Experimental results

Experiments find that Cu (oxygen-free copper) has a thermal conductivity of 384 W/(m K).
Experiments find that Cr (Im-3m, bcc) has a thermal conductivity of 92 W/(m K).